{"formula": "AgCl (for Br)", "source": "experimental", "activation energy of diffusion [kcal/mol]": 36.6}